Values from experiment

In the laboratory, ZrO2 (film, with Si, Si's edge is higher) shows a size of the valence band offset of 3.65 eV.
According to lab measurements, Ge (with GaAs, Ge's edge is higher) has a size of the valence band offset of 0.52 eV.